Experimental results

composition & method & thermal conductivity [W/(m K)] \\
\hline
SiC (ceramic, α, sintered, 3.10 g/cm3) & experiment & 125.6 \\
Nb (polycrystal, recrystallized) & experiment & 52.3 \\